Values from experiment

Q: What refractive index has been measured for ZnS (Ag-activated)?
A: 2.4.

Q: What refractive index has been measured for C (Fd-3m, at 8000 nm, diamond)?
A: 2.4.

Task: give the experimental result for LiTaO3 (at 2000 nm, in the basal plane).
Answer: refractive index 2.1

Task: give the experimental result for ZnS (polycrystal, at 5000 nm, CVD, 298 K).
Answer: refractive index 2.2